compound & method & heat capacity [J/(mol K)] \\
\hline
Hg2Cl2 (I4/mmm, calomel, 298.15 K) & experiment & 101.9 \\
Cu (273 K) & experiment & 24.21 \\
BaTiO3 (ceramic) & experiment & 116 \\
Sb (273 K) & experiment & 25.4 \\
YAsO4 (298.15 K) & experiment & 120.75 \\
MgAl5.2O8.8 (Fd-3m, spinel, 298 K) & experiment & 244 \\
Mn2SiO4 (Pnma, olivine, 298 K) & experiment & 134 \\
Sn (I41/amd, white, 286.2 K) & experiment & 26.694 \\
In (mean specific heat) & experiment & 27.9 \\
Zr (labelled c_v in source, 293 K) & experiment & 24.8 \\
Fe3O4 (99% pure, 295 K) & experiment & 152.1 \\
As2O5 (298 K) & experiment & 116.52 \\